{"formula": "GaAs (shallow donor, 1s ground state, for Se)", "source": "measured", "defect level below the conduction band [meV]": 5.89}
{"formula": "GaAs (donor, for C)", "source": "measured", "defect level below the conduction band [meV]": 5.91}
{"formula": "GaN (donor, layer on freestanding GaN, for O)", "source": "measured", "defect level below the conduction band [meV]": 32.6}
{"formula": "SiC (P63mc, 6H, donor, cubic C site, for N)", "source": "measured", "defect level below the conduction band [meV]": 137}
{"formula": "Si (donor, ground state, for As)", "source": "measured", "defect level below the conduction band [meV]": 54}
{"formula": "Si (donor, substitutional, isolated (below Mott concentration), for P)", "source": "measured", "defect level below the conduction band [meV]": 45}
{"formula": "ZnO (shallow donor, hydrogen or hydrogen-native defect complex, for H)", "source": "measured", "defect level below the conduction band [meV]": 37}
{"formula": "Ga2O3 (C2/m, β, donor, low donor concentration limit, approximate, for Ge)", "source": "measured", "defect level below the conduction band [meV]": 30}